Measured properties

| compound | effective paramagnetic moment [μB], experimental |
|---|---|
| Pd(SO3F)2 (for Pd, 298 K) | 3.39 |
| CuS (fit below 100 K, for Cu) | 0.58 |
| SmFe4P12 (Im-3, filled skutterudite, for Sm) | 0.79 |
| TbZnSi (P6/mmm, AlB2 type, for Tb) | 9.72 |
| Tb2(SO4)3(H2O)8 (mean moment at 300 K, for Tb, 300 K) | 9.6 |
| CuBr2 (monoclinic, for Cu) | 1.9 |
| MoBr4 (for Mo, 293 K) | 1.28 |
| Co0.5Mg0.5Al2O4 (Fd-3m, spinel, quenched from 1473 K, for Co) | 4.76 |
| Sr2IrO4 (I41/acd, polycrystal, for Ir) | 0.56 |
| TmBa2Cu3O7 (for Tm) | 8.1 |
| Dy2O3 (from room-temperature susceptibility, Curie law without Weiss constant, for Dy, 298 K) | 10 |
| Yb2(SO4)3(H2O)8 (for Yb) | 4.83 |
| GdFe4P12 (Im-3, filled skutterudite, Curie-Weiss fit above 100 K, per formula unit, for Gd) | 7.6 |
| LiCrS2 (for Cr) | 3.83 |
| Cr3As2 (from high-temperature Curie constant, for Cr) | 2 |
| LiMn2O4 (spinel, sample probably oxygen-rich, Mn valence about +3.75, for Mn) | 4.16 |
| La1.85Sr0.15Cu0.9Ni0.1O4 (tetragonal, fit 20-300 K with temperature-independent term, for Ni) | 0.83 |
| Ce2S3 (α, for Ce, 298 K) | 2.33 |
| Cs2NaNdCl6 (for Nd, 15 to 70 K) | 3.42 |
| La2Ni0.5Li0.5O4 (fit includes constant chi0 term, for Ni) | 1.91 |
| DyMn6Sn6 (for Mn) | 3.79 |
| Mn0.057Au0.943 (spin-glass alloy, clusters may enhance moment, for Mn) | 11.5 |
| CsCrCl3(H2O)2 (for Cr, 90 K) | 4.25 |
| NH4V(SO4)2(H2O)12 (for V, 300 K) | 2.7 |
| Ce2S3 (β, for Ce, 298 K) | 2.29 |
| Co0.2Zn0.8Al2O4 (Fd-3m, spinel, for Co) | 3.8 |
| La0.90Th0.10 (polycrystal, fcc, dilute Ce impurities in this host, host susceptibility subtracted, Curie-Weiss fit, for Ce) | 2.42 |
| GdNi1.85Fe0.15H3.8 (Fd-3m, MgCu2 type, for Gd) | 7.3 |
| YbPtSb (F-43m, half-Heusler MgAgAs type, for Yb) | 4.4 |
| Tb3Ni7B2 (P63/mmc, for Ni) | 1.58 |
| CeS (Fm-3m, cubic, for Ce) | 2.57 |
| GdB6 (Pm-3m, CaB6 type, for Gd) | 8.01 |